Values from experiment

- Si (for Ga): activation energy of diffusion (experimental) 3.89 eV
- AgBr (for Cd, 573 to 678 K): activation energy of diffusion (experimental) 1.45 eV
- Ni (for H): activation energy of diffusion (experimental) 0.3773 eV
- Si (undoped, vacancy contribution to self-diffusion, for Si): activation energy of diffusion (experimental) 4.4 eV